Laboratory data

| compound | unit cell, measured |
|---|---|
| CaSb4O4(OH)2(SO4)2(H2O)2 (peretaite) | a = 24.665 Å, b = 5.601 Å, c = 10.185 Å |